Laboratory data

| composition | electron mobility [cm²/(V s)], lab-measured |
|---|---|
| (ZrO2)0.9(Y2O3)0.1 (Fm-3m, fluorite, 1073 K) | 0.015 |
| Ge (Fd-3m, diamond) | 3850 |